formula	Grüneisen parameter (lab-measured)
Pt	2.63
Cr	1.3
Ta (at normal volume (V/V0 = 1))	1.69
PbS (derived from expansion, compressibility and heat capacity)	1.94
CsBr (Pm-3m, CsCl structure, 298 K)	1.93
Al2O3 (R-3c, α-Al2O3, 298 K)	1.27
Ca3Al2Si3O12 (Ia-3d, grossular (garnet))	1.04
CaMgSi2O6 (diopside, from measured expansion, bulk modulus and heat capacity, 298 K)	0.898